Reported measurements

| composition | Néel temperature [K], experimental |
|---|---|
| EuTe (Fm-3m, rock-salt) | 9 |
| GdFeO3 (perovskite) | 661 |
| UPt3 (long-range ordering) | 0.02 |
| V7Se8 (NiAs derivative) | 505 |
| PrBa2Cu3O7 (orthorhombic Cu-1212C type, ordering of Pr moments, for Pr) | 17 |
| UAs2 (tetragonal) | 283 |
| Ba3CoSb2O9 (zero field) | 3.8 |
| Na2IrO3 (zigzag order) | 18.1 |
| Bi0.57Sr0.4La0.03FeO3 (nanocrystalline, crystallites 13-26 nm) | 620 |
| CeCd3 (BiLi3 type) | 2 |
| Er3Cu4Si4 (Immm, powder, Gd3Cu4Ge4 type, Er(4e) sublattice, lower ordering transition) | 3.3 |
| Mn3Pt (atomically ordered) | 475 |
| Fe2O3 (R-3c, hematite, approximate; weak ferromagnetism below it) | 950 |
| CePt5 (P6/mmm, CaCu5 type) | 1 |
| KFeCl3 (Pnma) | 16 |
| FeGe (P6/mmm, hexagonal B35 (CoSn type)) | 410 |
| CaFeAsF (powder) | 114 |
| LaCrO3 (Cr sublattice ordering) | 282 |
| MnTe (hexagonal layered cation lattice) | 307 |
| CsMn0.9958Cu0.0042Cl3(H2O)2 | 4.8 |
| SrMnO3 (Pm-3m, cubic perovskite) | 233 |
| Ho (I) | 131.6 |
| La2CuO4 (approximate, varies with oxygen content and sample) | 200 |
| Sr2CoOsO6 (double perovskite, approximate; first of two transitions, second at 67 K) | 108 |